formula, source, density [g/cm³]
"Cu2FeSnS4 (I-42m, stannite)", lab-measured, 4.4